Measured properties

| composition | diffusion prefactor D0 [cm²/s], lab-measured |
|---|---|
| Al0.415Zn0.585 (polycrystal, for Zn, 528 to 611 K) | 0.036 |
| TiO2 (about 150 ppm Al2O3 impurity, for O) | 0.002 |
| Mg2SiO4 (forsterite, Fe-Mg interdiffusion, for Fe-Mg, along b, 1473 to 1673 K) | 0.44 |
| Cu2O (polycrystal, for Cu, 1070 to 1270 K) | 0.0358 |
| Mg2SiO4 (MgSiO3 buffered, for Mg, along [100], 1373 to 1623 K) | 22.73 |
| Ni0.8323Mn0.1494Sn0.0183 (for Mn) | 130 |
| Mo (for S, 2493 to 2743 K) | 32 |
| Si (neutral vacancy term, for B) | 0.037 |
| GaAs (for Te) | 0.04 |
| Cd (for In, along c, 433 to 573 K) | 0.1 |
| Fe3O4 (for Fe, 1123 to 1348 K) | 6000 |
| V (for V, 1815 to 2115 K) | 173 |
| Pd (best fit to data of many authors, alpha phase, low H concentration, for H) | 0.0029 |
| Zr (Im-3m, β (bcc), high-temperature term of two-exponential fit, for Zr) | 1.34 |
| Ni (for W, 1373 to 1568 K) | 2 |
| Ta (for Ta, 1261 to 2893 K) | 0.21 |
| V (for V) | 0.011 |
| RbAl11O17 (β-alumina, for Rb, in the basal plane, 473 to 673 K) | 3.4e-05 |
| Si (for Ga, 1473 to 1523 K) | 6.3 |
| SiO2 (amorphous, for O) | 0.00012 |
| Mg2SiO4 (forsterite, self-diffusion, for O, along c, 1548 to 1898 K) | 0.013 |
| Co0.89Ni0.11 (polycrystal, ferromagnetic region, for Co, 1137 to 1321 K) | 0.61 |
| Mg (hexagonal, self-diffusion, for Mg) | 1.3 |
| Ni (below Curie point, for H, 523 to 623 K) | 0.00573 |